Measured properties

| formula | shear modulus [GPa], measured |
|---|---|
| Fe (quasi-isotropic, 298 K) | 80 |